Values from experiment

In the laboratory, TbCo2Si2 shows a Curie-Weiss temperature of -73 K.
According to lab measurements, La2LiRuO6 (P21/c, double perovskite) has a Curie-Weiss temperature of -170 K.
In the laboratory, TmN shows a Curie-Weiss temperature of -18 K.
In the laboratory, YbMnO3 (hexagonal, Curie-Weiss fit above the Néel temperature TN1) shows a Curie-Weiss temperature of -219 K.